Reported measurements

- Ti0.5Hf0.5CoSb0.9Sn0.1 (F-43m, polycrystal, 8e+20 carriers per cm³, half-Heusler, p-type, sintered, approximate value, 298 K): hole mobility (experimental) 0.9 cm²/(V s)
- PbTe (4.8e+17 carriers per cm³, p-type, carrier density from 77 K Hall coefficient, Hall, 296 K): hole mobility (experimental) 864 cm²/(V s)
- Ge (Fd-3m, diamond, lattice mobility, 300 K): hole mobility (experimental) 1900 cm²/(V s)
- AlSb (F-43m, zincblende, 300 K): hole mobility (experimental) 330 cm²/(V s)
- GeTe (R3m, 7e+20 carriers per cm³, rhombohedral, 300 K): hole mobility (experimental) 67 cm²/(V s)
- Al0.9Ga0.1As0.07Sb0.93 (film, 3.6e+16 carriers per cm³, p-type, Be-doped, MBE, Hall, 77 K): hole mobility (experimental) 95 cm²/(V s)
- CuInSe2 (film, 8.2e+17 carriers per cm³, p-type, evaporated at 523, annealed at 573): hole mobility (experimental) 23 cm²/(V s)
- CuGaSe2 (1e+17 carriers per cm³, p-type): hole mobility (experimental) 40 cm²/(V s)
- CuInS2: hole mobility (experimental) 15 cm²/(V s)
- CdSe: hole mobility (experimental) 15 cm²/(V s)
- InAs (F-43m, zincblende, 77 K): hole mobility (experimental) 500 cm²/(V s)
- Se (amorphous, trap-controlled drift mobility, drift, 298 K): hole mobility (experimental) 0.14 cm²/(V s)